Reported measurements

composition	piezoelectric coefficient d33 (lab-measured) [pC/N]
GaN (wurtzite)	3.7
K0.475Na0.475Li0.05Nb0.95Sb0.05O3 (ceramic, 298 K)	283
PbNb2O6 (ceramic, poled, typical value)	75
CsPbBr3 (film, after poling)	40.3
BaTiO3 (tetragonal perovskite, bulk)	95
Bi0.36Pb0.64Sc0.36Ti0.64O3 (ceramic)	460
Ba0.85Ca0.15Ti0.9Zr0.1O3 (rhombohedral-tetragonal coexistence, with 0.04 wt% CeO2 added)	600
K0.5Na0.5NbO3 (ceramic, atmosphere sintered, 98.4% dense)	102
PbMg0.1333Nb0.2667Zr0.25Ti0.35O3 (ceramic, textured, F001 92%, quenched, along [001])	750
Pb0.93La0.07(Zr0.65Ti0.35)0.9825O3 (ceramic, poled ceramic)	400
K0.622Na0.378NbO3 (orthorhombic)	148
Na0.5K0.5NbO3 (ceramic, perovskite, hot-pressed)	160
Sc0.4Al0.6N (film)	27.6
(Ba0.92Ca0.08)(Ti0.95Zr0.05)O3	365
PbSn0.28Ti0.52Mg0.0667Nb0.1333O3 (ceramic)	140
K0.47Na0.53NbO3 ([001]C-poled)	250